For Li2In2GeS6, the band gap is 3.45 eV. KLaGeS4 is known to have a band gap of around 3.4 eV.